Experimental results

| formula | vacancy formation energy [eV], experimental |
|---|---|
| Ag (Fm-3m, fcc) | 1.1 |
| Kr (solid) | 0.086 |
| Na (Im-3m, bcc, for Na) | 0.4 |
| Pt | 1.5 |
| Au (Fm-3m, fcc) | 0.93 |